- Na2SeO3 (Se 3p3/2, for Se): core-level binding energy (experimental) 164.1 eV
- Ni(OH)2 (film, Ni 2p3/2, fitted component of mixed corrosion film on Ni-20%Cu, 86 h in NaCl solution, for Ni): core-level binding energy (experimental) 856 eV
- Si (L1 (2s) level, relative to Fermi level, for Si): core-level binding energy (experimental) 149 eV
- Ce (3d3/2, for Ce): core-level binding energy (experimental) 902.7 eV
- CsF (1s1/2, for F): core-level binding energy (experimental) 685.1 eV
- AgInSe2 (4d3/2, relative to valence band edge, for In, 300 K): core-level binding energy (experimental) 17.6 eV
- Cd (4p, unsplit, for Cd): core-level binding energy (experimental) 67 eV
- Cu2ZnSnS4 (film, 2p1/2, solution-grown film, for S): core-level binding energy (experimental) 163.1 eV
- TiS (Ti 2p3/2, for Ti): core-level binding energy (experimental) 454.4 eV
- SrRuO3 (film, 1s, lattice oxygen, Ru-deficient film, for O): core-level binding energy (experimental) 529.2 eV
- NiI2 (2p3/2 main peak, for Ni): core-level binding energy (experimental) 852.9 eV
- TiO2 (Ti 2p3/2, nanorods, for Ti): core-level binding energy (experimental) 458.5 eV
- Mg (1s, for Mg): core-level binding energy (experimental) 1303 eV
- Ga2O3 (C2/m, film, β, O 1s, as-deposited, oxygen-deficient, for O): core-level binding energy (experimental) 531 eV
- Mn (2p1/2, for Mn): core-level binding energy (experimental) 649.9 eV
- CoO (Fm-3m, rock salt, 2p3/2, for Co): core-level binding energy (experimental) 780.2 eV
- Ce (3d3/2, for Ce): core-level binding energy (experimental) 902 eV
- Mn (2p3/2, for Mn): core-level binding energy (experimental) 638.8 eV
- Au (film, 4f5/2, for Au): core-level binding energy (experimental) 87.3 eV
- MgO (O 1s, for O): core-level binding energy (experimental) 530.2 eV
- Dy (4d5/2, for Dy): core-level binding energy (experimental) 153.6 eV
- CuIn(Se0.5S0.5)2 (film, 2s, for S): core-level binding energy (experimental) 226 eV
- BiFe0.99Zn0.01O3 (R3c, film, distorted perovskite R3c, 2p3/2, fitted Fe3+ component, annealed in O2, for Fe): core-level binding energy (experimental) 710.8 eV
- LaF3 (3d5/2, for La): core-level binding energy (experimental) 842 eV